[experimental] Fe3B7O13Br (powder, boracite, paramagnetic, against Rh(57Co) source at 4.2 K, for Fe, 19 K): isomer shift = 1.028 mm/s
[experimental] NpSe3 (237Np, against NpAl2, for Np, 4.2 K): isomer shift = 6 mm/s
[experimental] GdCo1.4Fe2.6B (6i site, relative to alpha-Fe, for Fe, 298 K): isomer shift = 0.04 mm/s
[experimental] Ba2FeSe3 (relative to Fe metal, for Fe, 300 K): isomer shift = 0.66 mm/s
[experimental] SbCl3 (relative to InSb, for Sb): isomer shift = -5.3 mm/s
[experimental] Fe3O4 (film, magnetite, against alpha-Fe, lower-field sextet, sample B1, for Fe, 298 K): isomer shift = 0.66 mm/s
[experimental] Cu2FeSnS4 (stannite, centre shift vs Fe, tetrahedral Fe2+, for Fe, 298 K): isomer shift = 0.57 mm/s
[experimental] PuO2 (240Pu, against 244CmO2 source, for Pu, 4.2 K): isomer shift = 0.5 mm/s